Values from experiment

[measured] Al65Cu20Ru15 (icosahedral quasicrystal, 300 K): resistivity = 3983 μΩ cm
[measured] Ho (298 K): resistivity = 83.3 μΩ cm
[measured] In (polycrystal, 373.2 K): resistivity = 12.1 μΩ cm
[measured] Ga (electrical conductivity, 293 K): resistivity = 14.1 μΩ cm
[measured] Ag0.9Cd0.1 (293 K): resistivity = 4.3 μΩ cm
[measured] PbO2 (P42/mnm, β): resistivity = 96 μΩ cm
[measured] Ni (residual resistivity subtracted, 150 K): resistivity = 2.2 μΩ cm
[measured] Na (residual resistivity subtracted, 200 K): resistivity = 2.9 μΩ cm
[measured] Gd (298 K): resistivity = 136 μΩ cm
[measured] Nb4AlC3 (ceramic, spark plasma sintered, under 6 wt% Nb2AlC and Al3Nb impurities, 298 K): resistivity = 44.4 μΩ cm
[measured] Zn (in the basal plane, 301 K): resistivity = 5.4 μΩ cm
[measured] Ta (printed as electrical conductivity, 293 K): resistivity = 14 μΩ cm